Laboratory data

[experimental] Na0.41K0.59CN (orientationally disordered crystal): density = 1.62 g/cm³
[experimental] CaSO4(H2O)2 (gypsum, specific gravity): density = 2.32 g/cm³
[experimental] LiGaO2 (Pna21, orthorhombic): density = 4.175 g/cm³
[experimental] Fe (298 K): density = 7.7 g/cm³